Measured properties

| compound | volume thermal expansion coefficient [10⁻⁶/K], measured |
|---|---|
| CaF2 (Fm-3m, fluorite) | 62 |
| KClO3 (monoclinic, 195 to 294 K) | 220 |
| NaCl (100 K) | 76 |
| Pb (273 to 373 K) | 84 |
| KClO4 (Pnma, orthorhombic, 195 to 291 K) | 140 |
| Mg3Al2Si3O12 (pyrope) | 27 |
| BaSO4 (mean over range, 90 to 195 K) | 60 |
| Fe3O4 (magnetite) | 29 |
| Cr2O3 (R-3c, corundum structure) | 29 |
| Sc (P63/mmc, α, close-packed hexagonal, 297 K) | 30 |
| Gd2Fe16.5Cr0.5 (P63/mmc, Th2Ni17 type, anomalous, near magnetic ordering, 472 to 592 K) | -21 |
| Zr (298 K) | 18 |
| CaCO3 (Pnma, aragonite) | 65 |
| CuI (F-43m, zincblende, 300 K) | 50 |
| Lu2(WO4)3 (Pbcn, orthorhombic, 293 to 1073 K) | -20 |
| Mg3Si4O10(OH)2 (talc) | 22 |
| Mg3Al2(SiO4)3 (garnet (pyrope), 673 K) | 26 |
| FeS2 (pyrite, 293 to 673 K) | 34 |
| Li (three times linear coefficient) | 168 |
| NaAlSi2O6 (jadeite, monoclinic pyroxene, mean, up to 400 C) | 29 |
| KI (mean over a range from 273 K) | 125 |
| C (diamond, 273 to 373 K) | 3.6 |
| Li (298 K) | 140 |
| Cs (293 K) | 290 |